Laboratory data

- ZrO2 (P21/c, baddeleyite): Young's modulus (experimental) 241 GPa
- Al2O3 (film, ion beam sputtered, 400 nm thick): Young's modulus (experimental) 140 GPa
- Zr (modulus in tension): Young's modulus (experimental) 99.3 GPa
- MgAl2O4 (Fd-3m, polycrystal, spinel, average modulus, 298 K): Young's modulus (experimental) 241 GPa